Values from experiment

ZnO (P63mc, zincite) | experimental | Poisson's ratio 0.357
GaN (P63mc, wurtzite) | experimental | Poisson's ratio 0.23